Li₂La₂Ti₃O₁₀ has a 3.64 eV bandgap. TiOCl exhibits a bandgap of about 1.8 eV.